compound	monoclinic angle β (measured) [°]
SiPt3 (low-temperature, mC16, F2/m setting)	88.11